Experimental results

Measurements on RuAs2 (loellingite, 298 K) yield a unit cell of b = 6.183 Å.

By experiment, one obtains for Mn3U5O15.8 (Fm-3m, fluorite) a unit cell of a = 5.288 Å.

Measurements on Ce0.9Ir4Sb10.2Sn1.8 (Im-3, filled skutterudite) yield a unit cell of a = 9.27 Å.

By experiment, one obtains for DyAs (Fm-3m, NaCl type, 298 K) a unit cell of a = 5.79 Å.

Measurements on Sr2NiTeO6 (monoclinic distorted perovskite) yield a unit cell of a = 9.649 Å.

By experiment, one obtains for Cu0.90Mo3S4 (R-3, CoMo3S4 type, hexagonal axes, 298 K) a unit cell of a = 9.584 Å, c = 10.25 Å.

By experiment, one obtains for SiS2 (C42) a unit cell of a = 9.57 Å, b = 5.65 Å, c = 5.54 Å.

By experiment, one obtains for Tb0.8Th0.2FeAsO (P4/nmm, ZrCuSiAs type) a unit cell of a = 3.903 Å, c = 8.413 Å.

By experiment, one obtains for SrCdGeSe4 (orthorhombic) a unit cell of a = 10.825 Å, b = 10.691 Å.

Measurements on Ce5Ir4Sn10 (P4/mbm, Sc5Co4Si10 type) yield a unit cell of a = 14.027 Å, c = 4.648 Å.

By experiment, one obtains for Sr10(V0.98Mn0.02O4)6F2 (P63/m, apatite) a unit cell of a = 10.02 Å, c = 7.44 Å.

Measurements on FeSO4(H2O) (powder, szomolnokite) yield a unit cell of a = 7.078 Å, b = 7.543 Å, c = 7.61 Å.

Measurements on Tl2WCl6 (Fm-3m, K2PtCl6 type) yield a unit cell of a = 9.87 Å.

Measurements on Pb9Ca5MnSi9O33 (P3, ganomalite) yield a unit cell of a = 9.82 Å, c = 10.13 Å.

By experiment, one obtains for Cu3N (Pm-3m, anti-ReO3 type) a unit cell of a = 3.813 Å.

By experiment, one obtains for Cu26V2Sn6S32 (cubic) a unit cell of a = 10.721 Å.

By experiment, one obtains for Al2Si2O5(OH)4 (kaolinite, 298 K) a unit cell of a = 5.155 Å, b = 8.959 Å, c = 7.407 Å.

By experiment, one obtains for BaCu2Si2O7 (polycrystal, scottyite) a unit cell of b = 13.177 Å.

By experiment, one obtains for AgHgSI (high-temperature orthorhombic) a unit cell of b = 8.477 Å.

By experiment, one obtains for FeSb (P63/mmc, NiAs type, Fe-rich side of the phase field) a unit cell of a = 4.1 Å, c = 5.14 Å.

By experiment, one obtains for TlBaLaCuO5 (P4/mmm) a unit cell of a = 3.83 Å, c = 9.55 Å.

By experiment, one obtains for Ca2(HSiO4)(OH) (dicalcium silicate α hydrate) a unit cell of b = 9.22 Å, c = 10.61 Å.

By experiment, one obtains for Ni4Al(OH)11 (hexagonal) a unit cell of a = 3.06 Å, c = 23.4 Å.

Measurements on FeP (orthorhombic) yield a unit cell of a = 5.794 Å, b = 5.187 Å, c = 3.092 Å.

Measurements on UO2(OH)2 (γ) yield a unit cell of a = 5.56 Å, b = 5.522 Å, c = 6.416 Å.

Measurements on Ba2GeTe5 (orthorhombic) yield a unit cell of a = 6.79 Å, b = 23.72 Å, c = 6.93 Å.

By experiment, one obtains for CoLi2N (C32 type (approximately)) a unit cell of a = 3.74 Å, c = 3.62 Å.

By experiment, one obtains for Mn4(BeSiO4)3S (P-43n, helvite) a unit cell of a = 8.29 Å.

By experiment, one obtains for (NH4)3Al(SO4)3 (R-3, aluminopyracmonite) a unit cell of a = 15.032 Å, c = 8.878 Å.

Measurements on Er5Si3 (P63/mcm, Mn5Si3 type) yield a unit cell of a = 8.293 Å, c = 6.207 Å.

Measurements on KBaBP2O8 (tetragonal) yield a unit cell of a = 7.202 Å, c = 14.3 Å.

By experiment, one obtains for PbLu3Nb6Br15O6 (powder, cubic) a unit cell of a = 14.702 Å.